compound	magnetic order (experimental)
La0.5Ca0.5MnO3 (CE-type, charge-ordered)	antiferromagnetic
Au4V	ferromagnetic